Measured properties

Researchers measured RbF (Fm-3m, B1) and found that its heat of fusion is 25.6 kJ/mol.
When Mg5Ga2 is measured, the heat of fusion is 47.91 kJ/mol.
Researchers measured HgI2 (yellow, orthorhombic) and found that its heat of fusion is 18.8 kJ/mol.
Researchers measured Yb and found that its heat of fusion is 7.6 kJ/mol.
Researchers measured LiF (Fm-3m, NaCl structure) and found that its heat of fusion is 26.4 kJ/mol.
Researchers measured Cs and found that its heat of fusion is 2.096 kJ/mol.
When KReO4 is measured, the heat of fusion is 32 kJ/mol.
When CoF2 is measured, the heat of fusion is 59 kJ/mol.